For Li2SnS3, Eg = 2.38 eV.

Zr3Sn is a metal (Eg = 0 eV).

La2Sn2O7 is known to have a band gap of approximately 4.5 eV.

InSn is metallic, so its band gap is 0 eV.